compound, source, density [g/cm³]
Pt0.764Ni0.236, experimental, 19
Sn (solid at melting point), experimental, 7.2
Nd2S3, experimental, 5.5
Ca3(BO3)2 (R-3c), experimental, 3.1
"ZnO (powder, pigment, printed as specific gravity)", experimental, 5.7
"AgI (F-43m, miersite, zincblende)", experimental, 5.7
K2B8O13, experimental, 2.1
"Ca2B5O8(OH)2Cl (P1, parahilgardite, calculated from X-ray cell)", experimental, 2.7